{"formula": "PbCO3 (Pnma, cerussite, 293.5 K)", "source": "measured", "heat capacity [J/(mol K)]": 87}
{"formula": "CaTiO3 (P21/m, perovskite, monoclinic cell, 298 K)", "source": "measured", "heat capacity [J/(mol K)]": 97.65}